The bandgap in Li2CdSnS4 amounts to around 3.26 eV. CdYb2S4 has a bandgap of around 2.5 eV.